| compound | melting point [°C], measured |
|---|---|
| ZnSnP2 (or peritectic or liquidus temperature) | 968 |
| (H2SO4)4(SO3) | -11 |
| H3PO2 | 26 |
| TaF5 (MoF5 type) | 97 |
| LaCrO3 (perovskite, approximate) | 2510 |
| NOF (solid, triple point) | -132.5 |
| WC | 2730 |
| Fe(NO3)3(H2O)6 | 35 |
| LuBO3 (Ce-doped) | 1650 |
| CaFCl (incongruent) | 740 |
| ZnF2 | 927 |
| Ge2Bi2Te5 (trigonal, incongruent) | 590 |
| Al2O3 (R-3c, ceramic, α (corundum), 99.9% pure) | 2040 |
| Nb3Ge | 1910 |
| Nb4Si (incongruent) | 1950 |
| Mg3BPO7 (approximate) | 1230 |
| Tl4Sn5S12 (triclinic, congruent) | 457 |
| Mn2Sb (tetragonal) | 948 |
| Cu2CoSnSe4 (incongruent) | 845 |
| K2PbCl4 (orthorhombic) | 490 |
| SnS2 | 882 |
| TiIr (maximum of the solid solution at 50% Ir) | 2140 |
| Pb (chemical lead, typical value) | 327 |
| CaP4O11 | 800 |
| WC (hexagonal, approximate) | 2780 |
| NaBO2 (hexagonal) | 966 |
| S2O5Cl2 | -37.5 |
| Pt3Si (incongruent) | 900 |
| AlSb (approximate) | 1050 |
| Nb3Ge (cubic) | 1910 |
| V2O5 | 685 |
| N2H5Cl (solid, orthorhombic) | 89 |